Measured properties

| composition | piezoelectric coefficient d22 [pC/N], experimental |
|---|---|
| Li2SO4(H2O) (0° Y-cut, thickness mode) | 16 |
| LiNbO3 (trigonal 3m, 298 K) | 21 |
| LiNbO3 | 20 |
| LiTaO3 | 7 |